Laboratory data

[experimental] Zr0.9946Sn0.0054 (for Zr, 1273 to 1523 K): diffusion prefactor D0 = 0.002 cm²/s